Values from experiment

## CaSO4 (anhydrite)
Measured results
longitudinal speed of sound: 6.096 km/s

## CaWO4 (tetragonal, Hill average of measured adiabatic single-crystal elastic constants, 295 K)
Measured results
longitudinal speed of sound: 4.553 km/s

## KMg3AlSi3O10(OH)2 (phlogopite, sample of density 2.82 g/cm3, along [011])
Measured results
longitudinal speed of sound: 5.81 km/s

## Zn (polycrystal, textured drawn bar, 75 deg from bar axis)
Measured results
longitudinal speed of sound: 3.6 km/s